compound & method & melting point [K] \\
\hline
K & experiment & 335.7 \\
GdCa4O(BO3)3 (congruent) & experiment & 1756 \\
Zr & experiment & 2140 \\
CaMgSi2O6 (diopside, slightly incongruent) & experiment & 1665 \\
Kr (solid) & experiment & 117 \\
KI & experiment & 963 \\
LaI3 & experiment & 1047 \\
TiC (face-centred cubic) & experiment & 3433 \\